Measured properties

formula & method & shear modulus [GPa] \\
\hline
SnF2 (monoclinic, Hill average of single-crystal constants, 293 K) & experiment & 12 \\
NiCo (fcc) & experiment & 70 \\
Si3N4 (β) & experiment & 123 \\
Ho (P63/mmc, hcp, 300 K) & experiment & 26 \\
Mg (polycrystal, hcp) & experiment & 17 \\
Cr2AlC & experiment & 116 \\
TiO2 & experiment & 100 \\
Fe2SiO4 (Pnma, fayalite (olivine), aggregate average from single-crystal data) & experiment & 51 \\
TaC0.994 (ceramic, hot-pressed, 15% porosity, adjusted to zero porosity, 298 K) & experiment & 214 \\
V (polycrystal, bcc) & experiment & 48 \\
Cu (polycrystal, annealed electrolytic copper, 293 K) & experiment & 46 \\
Nb & experiment & 39 \\
BeO (ceramic, sample density 2.84 g/cm3, not fully dense) & experiment & 145 \\
Zn (resolved on {0001}<10-10>, 1/(4 S1313) from elastic compliances, along [10-10], 298 K) & experiment & 38 \\
Cd (torsion modulus, rod axis along given direction, in the basal plane) & experiment & 25 \\
Ca3Al2(SiO4)3 (Ia-3d, grossular garnet, 1300 K) & experiment & 93 \\
Mg (isotropic aggregate, extrapolated to 0 K, averaged literature data, 0 K) & experiment & 20 \\
CaFeSi2O6 (hedenbergite, isotropic aggregate value, 298 K) & experiment & 61 \\
Ir (Fm-3m, fcc) & experiment & 221 \\
ZnSe (F-43m, zincblende, on (111) plane, derived from elastic constants, along in (111) plane) & experiment & 25 \\
Cu (298 K) & experiment & 50 \\
TiZrHfBeCuNi (amorphous) & experiment & 40 \\
ThO2 (thorianite, 293 K) & experiment & 83 \\
CaMgSi2O6 (diopside) & experiment & 64 \\
Mo (relaxed, resolved along <111> on {110}, {211} or {321}) & experiment & 139 \\
In & experiment & 3.7 \\
V (quasi-isotropic, 298 K) & experiment & 47 \\
Ag (polycrystal, 298 K) & experiment & 29 \\
CaSO4(H2O)2 (gypsum, isotropic polycrystal average) & experiment & 16 \\
Y1.82Th0.09O2.91 (ceramic, single-phase Y2O3 + 9 mol% ThO2, under 1% porosity, 973 K) & experiment & 62 \\
Pb (minimum over crystal directions) & experiment & 4.8 \\
Mo (bcc) & experiment & 121 \\